Reported measurements

In the laboratory, Ti (typical value, 298 K) shows a thermal conductivity of 22 W/(m K). According to lab measurements, C (Fd-3m, diamond, type IIb, 300 K) has a thermal conductivity of 1350 W/(m K). In the laboratory, V (298 K) shows a thermal conductivity of 29 W/(m K). According to lab measurements, Tl (superconducting state; typical value, depends on purity and specimen size, 0.2 K) has a thermal conductivity of 0.06 W/(m K). According to lab measurements, Cu (annealed, 273.15 K) has a thermal conductivity of 390 W/(m K). According to lab measurements, Zr (522 K) has a thermal conductivity of 19 W/(m K). In the laboratory, Bi (100 K) shows a thermal conductivity of 16 W/(m K). In the laboratory, Re (hcp, along c, 2600 K) shows a thermal conductivity of 66 W/(m K).